[experimental] PdCl2 (298 K): formation enthalpy = -163 kJ/mol
[experimental] BrF2SbF6: formation enthalpy = -1773 kJ/mol
[experimental] CaSO4 (Cmcm, anhydrite, 298 K): formation enthalpy = -1434.1 kJ/mol
[experimental] Ho(NO3)3(H2O)4 (tetrahydrate): formation enthalpy = -2441.8 kJ/mol
[experimental] CaH2 (298 K): formation enthalpy = -174 kJ/mol
[experimental] WCl4: formation enthalpy = -443.5 kJ/mol
[experimental] Pb2SiO4 (crystalline state): formation enthalpy = -1309 kJ/mol
[experimental] Hg2I2 (tetragonal): formation enthalpy = -121.3 kJ/mol
[experimental] S (monoclinic, relative to orthorhombic sulfur, 298 K): formation enthalpy = 0.3 kJ/mol
[experimental] LiCl(H2O) (cubic): formation enthalpy = -712 kJ/mol
[experimental] Ca4Al2Cl2(OH)12(H2O)4 (298 K): formation enthalpy = -7604 kJ/mol
[experimental] AgI (298 K): formation enthalpy = -63.2 kJ/mol
[experimental] PbI2: formation enthalpy = -166 kJ/mol
[experimental] Np2O5 (well-crystallised, anhydrous, 298.15 K): formation enthalpy = -2162.7 kJ/mol
[experimental] CuGa2O4 (298 K): formation enthalpy = -1228 kJ/mol
[experimental] Mg3(PO4)2 (farringtonite, 298.15 K): formation enthalpy = -3745.1 kJ/mol